Experimental results

compound & method & unit cell \\
\hline
Mn2As2O7 (powder, thortveitite type) & experiment & a = 6.744 Å, b = 8.755 Å, c = 4.803 Å \\
La2CuO4 (I4/mmm, tetragonal I4/mmm, 528 K) & experiment & a = 3.812 Å, c = 13.219 Å \\
K2CuF4 (I4/mmm, K2NiF4 type) & experiment & a = 4.147 Å, c = 12.73 Å \\
KMnF3 (tetragonal, pseudocubic perovskite subcell, 175 K) & experiment & a = 4.177 Å, c = 4.187 Å \\